Measured properties

[measured] NaCl (at 199 nm, 293 K): refractive index = 1.79
[measured] MgAlBO4 (at 589 nm, sinhalite, brownish-green natural gem, highest values found, greatest principal value): refractive index = 1.712
[measured] LaF3 (film, at 550 nm, evaporated layer): refractive index = 1.6
[measured] VO2 (film, at 633 nm, monoclinic, semiconducting phase, below 340 K transition): refractive index = 2.5
[measured] CaHPO4 (at 589 nm, monetite, middle principal value): refractive index = 1.61
[measured] Al2O3 (at 694 nm, ruby, Cr-doped, 1.6e19 cm-3, 300 K): refractive index = 1.76
[measured] ZnS (hexagonal, greatest principal value): refractive index = 2.378
[measured] SrS2O6(H2O)4 (at 589 nm, hexagonal, relative to air, in the basal plane): refractive index = 1.5293
[measured] Ca(UO2)2(AsO4)2(H2O)10 (I4/mmm, at 589 nm, uranospinite, anomalously biaxial, least principal value): refractive index = 1.56
[measured] K2Co(SO4)2(H2O)6 (at 589 nm, monoclinic, greatest principal value): refractive index = 1.4999
[measured] MgF2 (at 500 nm): refractive index = 1.38
[measured] Al2SiO5 (Pnma, at 589 nm, sillimanite, least principal value): refractive index = 1.659